Values from experiment

Experiments find that La (Fm-3m, β, A1) has a Debye temperature of 139 K.
Experiment gives Ti0.94Rh0.06 (cubic, calorimetric) a Debye temperature of 315 K.
Experiments find that CeB6 (diffraction) has a Debye temperature of 520 K.
Experiment gives Li (fit where Cv is about half the Dulong-Petit value, calorimetric) a Debye temperature of 400 K.
Experiments find that Bi2Sr2CaCu2O8 (ceramic, low-temperature limit, from T^3 term of fit; oxygen content 8+x, calorimetric) has a Debye temperature of 253 K.
Experiments find that Ne (solid, from heat capacity near T = half theta, calorimetric) has a Debye temperature of 60 K.
Experiment gives KCl (bulk value) a Debye temperature of 231 K.
Experiment gives TlAg9Te5 (polycrystal, hot-pressed, 98% dense) a Debye temperature of 120 K.
Experiment gives BiPd (monoclinic, calorimetric) a Debye temperature of 176 K.
Experiment gives Ag (from elastic constants extrapolated to 0 K, elastic) a Debye temperature of 218 K.
Experiments find that H2O (ice, elastic) has a Debye temperature of 299 K.
Experiment gives Ta0.17Nb0.33Hf0.17Zr0.17Ti0.17 (calorimetric) a Debye temperature of 192.3 K.